Experimental results

RbFe5(MoO4)7 (P21/m) | measured | Curie-Weiss temperature -12.8 K
GdAl2 (Fd-3m, C15) | measured | Curie-Weiss temperature 180 K
VCl2 (P-3m1, CdI2 type) | measured | Curie-Weiss temperature -437 K
CePdSb (P63/mmc, CaIn2 type) | measured | Curie-Weiss temperature 10 K
LaTi0.3Co0.7O3 | measured | Curie-Weiss temperature -148 K
NdCu4Ag (F-43m, polycrystal, AuBe5 type) | measured | Curie-Weiss temperature -9 K
Na3Ni2SbO6 (C2/m, polycrystal, approximate, Curie-Weiss fit above 100 K) | measured | Curie-Weiss temperature 12 K
EuBr2 (90 to 292 K) | measured | Curie-Weiss temperature 0 K
Na5Co3F14 (powder) | measured | Curie-Weiss temperature -110 K
YbCu2Si2 (along c) | measured | Curie-Weiss temperature -42 K
CeNi2Sn2 (CaBe2Ge2 type) | measured | Curie-Weiss temperature -5 K
TbPdSb (P63/mmc, CaIn2 type) | measured | Curie-Weiss temperature -7 K
Ce3Ga (Pm-3m, AuCu3 type, fit above about 73 K) | measured | Curie-Weiss temperature -56 K
Er0.75Pr0.25 (polycrystal) | measured | Curie-Weiss temperature 24.9 K
CeNiGe2 (Cmcm, CeNiSi2 type) | measured | Curie-Weiss temperature -20.8 K
EuO (NaCl type) | measured | Curie-Weiss temperature 76 K